Experimental results

Ta (800 K) by measurement -> thermal conductivity 59.4 W/(m K)
AlN (ceramic, 94.8% dense, no additives, sintered 5 GPa 1300 C 50 min) by measurement -> thermal conductivity 55.2 W/(m K)
CaF2 (229 K) by measurement -> thermal conductivity 15.191 W/(m K)
Sb2Te3 (film, co-evaporated film, 298 K) by measurement -> thermal conductivity 1.8 W/(m K)